GaHf2
Bandgap: 0 eV

Al0.25Ga0.25In0.5P
Bandgap: 2.25 eV